composition, source, melting point [°C]
Co2Si (β), measured, 1332
YCrO3 (sample may contain 5 wt% CaCr2O4), measured, 2290
FeSe2 (incongruent), measured, 585
Pd4Be3 (incongruent (peritectic)), measured, 1200
"Fe3Ga4 (monoclinic, incongruent (peritectic))", measured, 906
K2Ge4O9, measured, 1083
K3SmCl6, measured, 745
CuBr, measured, 486
MgCl2(H2O)6, measured, 115
"Ni3Ga (Pm-3m, L12, incongruent (peritectic))", measured, 1207
"GaSb (F-43m, zincblende)", measured, 720
"CaFe2O4 (harmunite, incongruent)", measured, 1216
Rb3Ti2Br9 (congruent), measured, 647
HfB2 (approximate), measured, 3380
Ar (solid), measured, -188
Fe2Si (on heating), measured, 1212.4